Reported measurements

According to lab measurements, Li2SO4(H2O) has a piezoelectric coefficient d21 of 3.9 pC/N.